Measured properties

composition & method & diffusion prefactor D0 [cm²/s] \\
\hline
InSb (for In) & experiment & 1.8e+13 \\